## Si3N4 (ceramic, hot-pressed with 8 mol% Y2O3, 1 mol% ZrO2, 1 mol% Al2O3)
Measured results
Young's modulus: 320 GPa

## Pd
Measured results
Young's modulus: 117 GPa

## Cu (film)
Measured results
Young's modulus: 104 GPa

## Cu (Fm-3m, fcc, 293 K)
Measured results
Young's modulus: 126 GPa

## Au (333 K)
Measured results
Young's modulus: 77 GPa

## Fe (polycrystal, wire, no current, 298 K)
Measured results
Young's modulus: 190 GPa

## ZrTe5 (orthorhombic, approximate value, flexural, 298 K)
Measured results
Young's modulus: 110 GPa

## W2N (film, fcc, N-deficient film, residual compressive stress 1.78 GPa)
Measured results
Young's modulus: 388 GPa

## Ce0.45Nd0.45Fe3.5Co0.5Sb12 (polycrystal, skutterudite, hot-pressed)
Measured results
Young's modulus: 130 GPa

## InAs (polycrystal)
Measured results
Young's modulus: 76 GPa

## Yb3NbO7
Measured results
Young's modulus: 200 GPa

## MgAl2O4 (Fd-3m, ceramic, spinel, sintered, about 5% porosity)
Measured results
Young's modulus: 240 GPa

## NiTi (martensite)
Measured results
Young's modulus: 50 GPa

## Ta2Be17 (hexagonal, 1644 K)
Measured results
Young's modulus: 138 GPa

## GeSe4 (amorphous)
Measured results
Young's modulus: 11 GPa

## SiC (β, whisker)
Measured results
Young's modulus: 410 GPa

## Tm (hexagonal, 298 K)
Measured results
Young's modulus: 75 GPa

## Cu
Measured results
Young's modulus: 129 GPa

## Sr5(VO4)3F
Measured results
Young's modulus: 120 GPa

## Al (fcc, derived from single-crystal elastic constants, along [331])
Measured results
Young's modulus: 74 GPa

## In2Se3 (α, derived from measured elastic tensor, along [001])
Measured results
Young's modulus: 36 GPa

## Pd (film, before hydrogen exposure)
Measured results
Young's modulus: 128 GPa

## Si3N4 (ceramic, sintered)
Measured results
Young's modulus: 330 GPa

## Re (hcp)
Measured results
Young's modulus: 462 GPa

## WC
Measured results
Young's modulus: 695 GPa

## Al (approximate, rounded average value)
Measured results
Young's modulus: 70 GPa

## Al2O3 (sapphire, approximate value)
Measured results
Young's modulus: 420 GPa

## Al (298 K)
Measured results
Young's modulus: 71 GPa

## Si3N4 (amorphous, film, LPCVD, 4-8 at% H)
Measured results
Young's modulus: 270 GPa

## Cu (polycrystal, high purity, annealed)
Measured results
Young's modulus: 117 GPa

## Ti2SC (polycrystal, along c)
Measured results
Young's modulus: 327 GPa

## Hg0.81Cd0.19Se (film, on GaSb (211)B substrate)
Measured results
Young's modulus: 38 GPa